Q: What density has been measured for Ca(OH)2 (portlandite, 299 K)?
A: 2.241 g/cm³.

Task: give the experimental result for PbN2S2(NH3) (monoclinic, calculated from X-ray cell).
Answer: density 3.72 g/cm³

Task: give the experimental result for Gd2O3 (theoretical density).
Answer: density 7.41 g/cm³

Q: What density has been measured for PbS (galena, specific gravity of mineral)?
A: 7.58 g/cm³.

Task: give the experimental result for Pb2(UO2)(PO4)2 (anhydrous form of parsonsite).
Answer: density 6.29 g/cm³

Task: give the experimental result for AlN (ceramic, average over several tests).
Answer: density 3.25 g/cm³

Task: give the experimental result for GaAs (F-43m, zincblende, theoretical (fully dense)).
Answer: density 5.32 g/cm³

Q: What density has been measured for TiO2 (P42/mnm, rutile, approximate specific gravity of mineral)?
A: 4.2 g/cm³.

Q: What density has been measured for Pu6Fe (I4/mcm, U6Mn type)?
A: 17.07 g/cm³.

Task: give the experimental result for Nd (hcp, 293 K).
Answer: density 7 g/cm³

Task: give the experimental result for ZnAl2Se4 (Fd-3m, spinel, metastable high-pressure phase).
Answer: density 4.84 g/cm³

Q: What density has been measured for Fe2O3 (hematite, mean value for mineral)?
A: 5.1 g/cm³.

Task: give the experimental result for Pt0.6857Pd0.3143.
Answer: density 18.6 g/cm³

Task: give the experimental result for Pr (β (bcc)).
Answer: density 6.64 g/cm³

Task: give the experimental result for Mg0.8Fe1.2SiO4 (Pnma, olivine, printed as specific gravity).
Answer: density 3.9 g/cm³

Q: What density has been measured for Pb (99.94% pure pig lead)?
A: 11.35 g/cm³.

Task: give the experimental result for Ba0.5K0.5BiO3 (theoretical density of ideal crystal).
Answer: density 7.363 g/cm³

Task: give the experimental result for OsO4 (monoclinic, calculated from X-ray cell).
Answer: density 5.1 g/cm³

Task: give the experimental result for MnO(OH) (manganite, specific gravity of mineral).
Answer: density 4.4 g/cm³

Q: What density has been measured for KAl2(AlSi3O10)(OH)2 (muscovite, given as specific gravity)?
A: 2.8 g/cm³.

Task: give the experimental result for ZnS (polycrystal, hot-pressed).
Answer: density 4.09 g/cm³

Q: What density has been measured for Ba14InP11 (tetragonal, calculated from X-ray cell)?
A: 4.711 g/cm³.

Q: What density has been measured for Ag2S (high-argentite (I), cubic, 873 K)?
A: 6.68 g/cm³.

Q: What density has been measured for SiO2 (amorphous, film, grown by steam oxidation)?
A: 2.32 g/cm³.